Reported measurements

CaWO4 (scheelite, 298 K) by measurement -> elastic constant C16 -17 GPa